Values from experiment

In the laboratory, NaCa2Mg5AlSi7O22F2 (C2/m, fluor-edenite, 298 K) shows a density of 3.076 g/cm³. According to lab measurements, Mg0.78Al0.75B14 (Imma, orthorhombic, theoretical density from crystal structure) has a density of 2.59 g/cm³. In the laboratory, SnI4(S8)2 (orthorhombic, directly measured density) shows a density of 2.8 g/cm³. According to lab measurements, GaNdTe3 (hexagonal) has a density of 6.64 g/cm³. In the laboratory, Na6(SO4)2FCl (Fm-3m, sulphohalite, measured specific gravity) shows a density of 2.505 g/cm³. In the laboratory, ZrC shows a density of 6.64 g/cm³. In the laboratory, ZrMo2O8 (C2/c, powder, monoclinic, X-ray density) shows a density of 4.771 g/cm³. According to lab measurements, La2Zr2O7 has a density of 6.05 g/cm³. In the laboratory, PbBiSe2 (tetragonal, directly measured, below X-ray density) shows a density of 8.5 g/cm³. In the laboratory, V (99.74% V, hot-rolled and annealed) shows a density of 6.05 g/cm³. According to lab measurements, K2Zn(CN)4 has a density of 1.647 g/cm³. According to lab measurements, S7NH has a density of 2.01 g/cm³. In the laboratory, Bi2Se3 (R-3m, tetradymite, solid at the melting point, 979 K) shows a density of 7.27 g/cm³. In the laboratory, MgCr2O4 (spinel) shows a density of 4.4 g/cm³. In the laboratory, Mn (α, cubic, 293 K) shows a density of 7.43 g/cm³. According to lab measurements, CaSmTh(AsO4)3 (I41/amd, xenotime-related) has a density of 5.61 g/cm³.